- Mn0.945Rh0.055 (γ-Mn (fct), quenched from 900-1200 °C; face-centred tetragonal cell, c/a 1.018): unit cell (experimental) a = 3.74 Å
- Hf (α): unit cell (experimental) a = 3.19 Å, c = 5.05 Å
- Mg1.64Fe1.36(PO4)2(OH)0.15(H2O)7.85 (baricite): unit cell (experimental) a = 10.07 Å, b = 13.42 Å, c = 4.67 Å
- NiSb (hexagonal): unit cell (experimental) a = 3.95 Å, c = 5.15 Å
- Pd3Sn (Fm-3m, A1, disordered): unit cell (experimental) a = 3.97 Å
- Ni3(PO4)2 (sarcopside): unit cell (experimental) a = 10.11 Å, b = 4.7 Å, c = 5.83 Å
- MgFe2O4 (Fd-3m, polycrystal, spinel, quenched): unit cell (experimental) a = 8.36 Å
- P (α white, cubic): unit cell (experimental) a = 18.5 Å
- Cr2O3 (R-3c, corundum, 298 K): unit cell (experimental) a = 4.96 Å
- EuLuCuTe3 (Cmcm): unit cell (experimental) a = 4.29 Å, b = 14.29 Å, c = 11.12 Å
- Fe3Mo3C (cubic): unit cell (experimental) a = 11.1 Å
- W0.708C0.292 (P-3m1, α-W2C, C6 type, at 29.2 at.% C): unit cell (experimental) a = 2.98 Å, c = 4.72 Å